- BeO: density (experimental) 3.025 g/cm³
- Al2O3 (R-3c, ceramic, corundum, >99.8% pure, 1.7 um grains): density (experimental) 3.98 g/cm³